Values from experiment

composition & method & Vickers hardness [GPa] \\
\hline
Cu (Fm-3m, fcc, Meyer hardness, 1.08 HV) & experiment & 0.486 \\
B (β-rhombohedral) & experiment & 49 \\
Mo2C (hexagonal) & experiment & 15 \\
AlCoCrFeNi (film, bcc, two sublattices, HVOF thermally sprayed coating, 300 g load) & experiment & 7.4 \\
TiO2 (ceramic, sintered, approximate value) & experiment & 7 \\
VC0.84 (ordered V6C5 domains 7.5 um, cooled at 0.8 K/s) & experiment & 21.9 \\
Cr3C2 (film) & experiment & 19 \\
Bi0.5Sb1.5Te3 (polycrystal, zone melted, parallel to growth direction) & experiment & 0.26 \\
Ti0.2052Zr0.1936Nb0.1926N0.4086 (film, fcc, vacuum-arc nanocrystalline coating, 0.05 kgf load) & experiment & 44.57 \\
Zr2AlC (polycrystal, made by molten Al infiltration) & experiment & 4.5 \\
TiB2 & experiment & 33.3 \\
MgAl2O4 (ceramic, spinel) & experiment & 16 \\
Ni2AlTi (Fm-3m, L2_1 Heusler, approximate value, 298 K) & experiment & 5 \\
ThO2 (fcc) & experiment & 9.5 \\
Pb & experiment & 0.04 \\
TiN (Fm-3m, rock salt) & experiment & 16.7 \\
Ti3Si0.5Ge0.5C2 (polycrystal, asymptotic value at high load) & experiment & 2.5 \\
ZrSiO4 & experiment & 12 \\
Ta (1073 K) & experiment & 0.37 \\
Al2O3 (α) & experiment & 21 \\
YBa2Cu3O7 ((001) face, detwinned) & experiment & 9.4 \\
B12C3 (ceramic, hot-pressed, HV1 load) & experiment & 34 \\
MgO (500 gm load, approximate average over grain sizes, 298 K) & experiment & 7 \\
CuGe2P3 (F-43m, E1, F-43m) & experiment & 6.1 \\